Experiments find that V (Im-3m, bcc, for V-V, 298 K) has a bond length of 2.618 Å.

Experiment gives Ti2Nb6Cl14O4 (mean within Nb6 cluster, for Nb-Nb) a bond length of 2.9216 Å.

Experiments find that CsNb6Cl12O2 (mean, apical Cl bridging two clusters, for Nb-Cl) has a bond length of 2.609 Å.

Experiments find that Ar (solid, given as atomic diameter in crystal, for Ar-Ar) has a bond length of 3.84 Å.